Reported measurements

In the laboratory, Fe3Si (along [100], 293 K) shows a transverse speed of sound of 4.33 km/s.

In the laboratory, Fe2SiO4 (isotropic average, from elastic constants, 500 K) shows a transverse speed of sound of 3.34 km/s.

In the laboratory, LiNbO3 (propagation along z, polarised perpendicular to z, along c) shows a transverse speed of sound of 3.5885 km/s.

According to lab measurements, Ag (along [111], 293 K) has a transverse speed of sound of 1.55 km/s.

In the laboratory, Ag (isotropic solid, 293 K) shows a transverse speed of sound of 1.59 km/s.

According to lab measurements, Al2O3 (R-3c, α-Al2O3, adiabatic, Hill average of single-crystal constants, 298 K) has a transverse speed of sound of 6.402 km/s.

According to lab measurements, Ca3Al2(SiO4)3 (Ia-3d, grossular garnet, isotropic average from elastic moduli, 600 K) has a transverse speed of sound of 5.373 km/s.

In the laboratory, CaSO4 (anhydrite, isotropic polycrystal average) shows a transverse speed of sound of 3.13 km/s.